Reported measurements

Q: What static permittivity has been measured for TiO2 (P42/mnm, rutile, low frequency, in the basal plane, 300 K)?
A: 86.

Task: give the experimental result for TiO2 (P42/mnm, film, rutile, ALD film 20 nm thick, RuO2 electrode capacitor).
Answer: static permittivity 140

Q: What static permittivity has been measured for LiTaO3 (trigonal, clamped, in the basal plane)?
A: 41.

Q: What static permittivity has been measured for KH2AsO4 (tetragonal, point group -42m, unclamped, along c)?
A: 21.

Q: What static permittivity has been measured for BN (ceramic, ceramic of density 2.0 g/cm3, 298 K)?
A: 4.5.

Task: give the experimental result for BiTaO4 (ceramic, microwave frequency).
Answer: static permittivity 44

Q: What static permittivity has been measured for SrWO4 (ceramic, microwave frequency)?
A: 7.9.

Task: give the experimental result for Al0.97Sc0.03N (film, c-axis oriented sputtered film, along c, 298 K).
Answer: static permittivity 11

Task: give the experimental result for Ce2S3 (at 1 kHz, thin plates, 298 K).
Answer: static permittivity 19

Q: What static permittivity has been measured for HfTiO4 (ceramic, quenched (high) form)?
A: 33.

Q: What static permittivity has been measured for PbZr0.52Ti0.48O3 (film, perovskite, at 10 kHz, maximum over DC bias sweep, annealed at 650 C, 298 K)?
A: 1450.

Q: What static permittivity has been measured for Sr3CaTa2O9 (ceramic, at microwave frequency)?
A: 22.

Task: give the experimental result for Ca(Ho0.5Ta0.5)O3 (ceramic, perovskite, microwave frequency).
Answer: static permittivity 28

Q: What static permittivity has been measured for Sm(Ti1.5W0.5)O6 (ceramic, microwave frequency)?
A: 39.

Task: give the experimental result for BaAl0.8Fe11.2O19 (ceramic, M-type hexaferrite, at 1 GHz, about 96% dense, sintered with 3 wt% Bi2O3).
Answer: static permittivity 8.1

Q: What static permittivity has been measured for SiO2 (amorphous, film, LPCVD from TEOS at 700 C)?
A: 4.

Task: give the experimental result for KNbO3 (mm2, eps22, unclamped, along b).
Answer: static permittivity 985

Q: What static permittivity has been measured for BaZn0.25Ti0.25Nb0.5O3 (ceramic, at 6.1 GHz)?
A: 55.

Task: give the experimental result for SiO2 (amorphous, at 1 MHz, 293 K).
Answer: static permittivity 4.1

Task: give the experimental result for BaCO3 (witherite, at about 100 MHz, along a).
Answer: static permittivity 7.8

Q: What static permittivity has been measured for Ca0.85Nd0.1TiO3 (ceramic, at microwave (GHz) frequency)?
A: 141.

Task: give the experimental result for Ge (at 35 GHz).
Answer: static permittivity 16

Task: give the experimental result for GdFeO3 (real part, at submillimetre wavelengths (100-1000 GHz), near AF-mode AFMR, along b, 300 K).
Answer: static permittivity 24

Task: give the experimental result for Bi12TiO20 (ceramic, microwave frequency).
Answer: static permittivity 41

Task: give the experimental result for BaMgF4 (at 100 MHz, along b, 298 K).
Answer: static permittivity 14

Q: What static permittivity has been measured for NdTi0.5W0.5O4 (I41/a, ceramic, scheelite, at microwave frequency)?
A: 21.

Task: give the experimental result for BaZrO3 (298 K).
Answer: static permittivity 43

Q: What static permittivity has been measured for CaCO3 (aragonite, field along vibration direction of middle refractive index, middle principal value)?
A: 9.8.

Task: give the experimental result for Sr1.6Ca0.4TiO4 (ceramic, microwave frequency).
Answer: static permittivity 39

Task: give the experimental result for Sb2Se3 (at 10 GHz, approximate).
Answer: static permittivity 110

Task: give the experimental result for CdBr2 (R-3m, C19).
Answer: static permittivity 8.6

Q: What static permittivity has been measured for RbH2AsO4 (paraelectric, point group -42m, clamped (constant strain), along c)?
A: 24.